Laboratory data

formula, source, superconducting temperature [K]
"YB6 (film, sputtered on sapphire)", lab-measured, 7.16
"YBa2Cu3O7 (film, perovskite, onset, as-deposited sputtered film, oxygen content not determined)", lab-measured, 85.1
"La1.85Sr0.15CuO4 (film, zero resistance, epitaxial film on SrTiO3(100))", lab-measured, 28.6
YBa2Cu3O6.79, lab-measured, 73.4
"SrTiO3 (perovskite, oxygen-deficient, reduced to metallic state; approximate)", lab-measured, 0.3
"Nb3Ge (film, A15, cosputtered on alumina and annealed, highest value)", lab-measured, 17
"Al (average of SRM 767 devices, T76 scale)", lab-measured, 1.1794
Ba2YCu3O7 (one rounded value for the whole rare-earth series), lab-measured, 90
Rh1.4As, lab-measured, 0.56
"Nb3Ge (Pm-3n, A15)", lab-measured, 21.8
C6Ca (graphite intercalation compound), lab-measured, 11.5
Al (fixed-point device reference value), lab-measured, 1.18
Pd2SnTm (D0_3 (BiF3 type)), lab-measured, 1.77
Ti0.75Nb0.25 (homogenized and cold-worked 99.9%), lab-measured, 7.1
Nb0.055Mo0.301Re0.187Ru0.383Rh0.074 (hcp), lab-measured, 6.69
B4ErRh4 (tP18 (B4CeCo4 type)), lab-measured, 8.7
B4Rh4Sm (B4CeCo4 type (tP18)), lab-measured, 2.7
"TbOs1.5Sn2.6 (Pr3Rh4Sn13 type, cP40)", lab-measured, 1.4
"Nd1.85Ce0.15CuO4 (film, completion of transition, (001) film on SrTiO3, optimally annealed)", lab-measured, 22
"YBa2Cu3O7 (ceramic, layered perovskite)", lab-measured, 91
"CoTa2 (I4/mcm, C16)", lab-measured, 0.82
"Be (film, thin film, not bulk Be)", lab-measured, 9.6
"Bi2Sr2CaCu2O8 (optimally doped, unspecified excess oxygen)", lab-measured, 91
"HoNi2B2C1.3 (polycrystal, approximate)", lab-measured, 8
"Ba2CuO2(CO3) (film, zero resistance, sputtered film on SrTiO3)", lab-measured, 4.2
"Pd0.165Sb0.835 (Pm-3m, simple cubic, metastable phase)", lab-measured, 4.9
Nb3Sn (maximum reported value), lab-measured, 18.05
SmFeAsO0.9F0.1 (1111-type), lab-measured, 55
Bi2Sr2Y1.64Ce0.36Cu2O10 (P4/nmm), lab-measured, 20
PrMo6Se8 (Chevrel), lab-measured, 9.2
GeTe (approximate value), lab-measured, 0.25
"YBa2Cu3O6.98 (ceramic, onset, transition complete at 78 K)", lab-measured, 93